Reported measurements

Y3Fe3.8Ga1.2O12 (film, garnet, 4 um epitaxial CVD film on GGG(111)) | experimental | saturation magnetisation 0.0075 T
Ba2Zn2Fe12O22 (hexagonal) | experimental | saturation magnetisation 0.28 T
Y3Al0.5Fe4.5O12 (Ia-3d, garnet) | experimental | saturation magnetisation 0.1005 T
Dy (orthorhombic, 0 K) | experimental | saturation magnetisation 3.669 T
BaZn1.5Fe16.5O27 (P63/mmc, polycrystal, W, crystal-oriented sample, 293 K) | experimental | saturation magnetisation 0.478 T
Y3Fe4AlO12 (Ia-3d, garnet, 298 K) | experimental | saturation magnetisation 0.051 T
LaFeO3 (orthorhombically distorted perovskite) | experimental | saturation magnetisation 0.00762 T
Fe3O4 (magnetite, saturation) | experimental | saturation magnetisation 0.6 T
CuFe2O4 (spinel, 298 K) | experimental | saturation magnetisation 0.163 T
Fe0.66Co0.34 (about 35 wt% Co, 298 K) | experimental | saturation magnetisation 2.4 T
Fe77Cr2B16Si5 (amorphous, metallic glass, saturation induction) | experimental | saturation magnetisation 1.41 T
Co0.5Fe0.5 (approximate composition, typical value) | experimental | saturation magnetisation 2.42 T
Fe0.562Ni0.438 | experimental | saturation magnetisation 1.6 T
Ni0.358Fe0.642 (saturation induction, technical alloy) | experimental | saturation magnetisation 1.3 T
Y3Ga1.2Fe3.8O12 (Ia-3d, garnet) | experimental | saturation magnetisation 0.0175 T
Fe72Y6B22 (amorphous) | experimental | saturation magnetisation 1.47 T
Fe16N2 (film, α', likely value from literature surveys, 298 K) | experimental | saturation magnetisation 2.3 T
Fe (ingot iron, 99+% purity) | experimental | saturation magnetisation 2.16 T
Fe (extrapolated to 0 K, 0 K) | experimental | saturation magnetisation 2.19 T
Pr2Fe14B (298 K) | experimental | saturation magnetisation 1.55 T
Fe3C (298 K) | experimental | saturation magnetisation 1.37 T
Ni50Fe50 | experimental | saturation magnetisation 1.5 T
PtMnSb (film, sputtered a-axis oriented polycrystalline film, 298 K) | experimental | saturation magnetisation 0.565 T
Lu3Fe5O12 (Ia-3d, garnet, 300 K) | experimental | saturation magnetisation 0.1807 T
CoFe2O4 (spinel) | experimental | saturation magnetisation 0.493 T
Ni3Mn (Pm-3m, Cu3Au type, ordered, annealed near 400 C, low temperature, approximate) | experimental | saturation magnetisation 1.11 T
Co (film, 5 nm film on GaAs(001)) | experimental | saturation magnetisation 1.651 T
CuFe2O4 (0 K) | experimental | saturation magnetisation 0.201 T
Fe0.923Si0.077 (4 mass% Si) | experimental | saturation magnetisation 1.95 T
Fe3B (293 K) | experimental | saturation magnetisation 1.558 T
Ni81Fe19 (saturation flux density) | experimental | saturation magnetisation 1 T
Sm(Fe0.8Co0.2)12 (I4/mmm, film, ThMn12 type, epitaxial film) | experimental | saturation magnetisation 1.78 T